Experimental results

By experiment, one obtains for YS (cubic) a unit cell of a = 5.496 Å.

Measurements on Tl0.7LaSrCuO5 (P4/mmm, powder, TlBa2CuO5 type, nominal composition) yield a unit cell of a = 3.774 Å, c = 8.831 Å.

Measurements on LaC2 (body-centred tetragonal) yield a unit cell of a = 3.95 Å, c = 6.585 Å.

Measurements on Sr10(CrO4)6Cl2 (P63, apatite) yield a unit cell of a = 10.125 Å, c = 7.328 Å.

Measurements on Rb yield a unit cell of a = 5.71 Å.

By experiment, one obtains for BaHg11 (cubic) a unit cell of a = 9.585 Å.

By experiment, one obtains for Mg6Fe2(CO3)(OH)16(H2O)4 (P63/mmc, sjögrenite) a unit cell of a = 6.22 Å, c = 15.61 Å.

By experiment, one obtains for W3O (Pm-3n, A15, electrolytic, formerly called β-W) a unit cell of a = 5.048 Å.